MgMo₆S₈
Bandgap: 0 eV

MoO₃
Bandgap: 3.0 eV